Values from experiment

According to lab measurements, FeB (Pnma, FeB type) has a Curie temperature of 598 K.

In the laboratory, TbB2 (P6/mmm, polycrystal, AlB2 type, magnetic ordering temperature, possibly not simple ferromagnetic) shows a Curie temperature of 151 K.

In the laboratory, Co2VO4 (Fd-3m, spinel) shows a Curie temperature of 160 K.

In the laboratory, Cu1.5Mn1.5O4 shows a Curie temperature of 80 K.

According to lab measurements, Ni3Mn (Pm-3m, ordered L12) has a Curie temperature of 728 K.

In the laboratory, Fe0.879Si0.121 (polycrystal, 6.5 wt% Si) shows a Curie temperature of 966 K.

In the laboratory, GdCo4B shows a Curie temperature of 496 K.

According to lab measurements, Nd0.5Ca0.25Sr0.25MnO3 (Pnma, polycrystal, charge ordering at 214 K, above Curie temperature) has a Curie temperature of 155 K.

According to lab measurements, Li0.5Fe2.5O4 has a Curie temperature of 923 K.

In the laboratory, Fe0.93Ru0.07 shows a Curie temperature of 933 K.

According to lab measurements, RbNiF3 has a Curie temperature of 133 K.

In the laboratory, Np2C3 (I-43d, Pu2C3 type) shows a Curie temperature of 109 K.

According to lab measurements, Ni50Mn20Fe5Ga25 (austenite) has a Curie temperature of 411 K.

According to lab measurements, EuLu2O4 has a Curie temperature of 9.5 K.

In the laboratory, In0.98Mn0.02Sb (film, approximate, MBE-grown, p-type) shows a Curie temperature of 10 K.

In the laboratory, Nd0.5Sr0.5MnO3 (ceramic, approximate value) shows a Curie temperature of 250 K.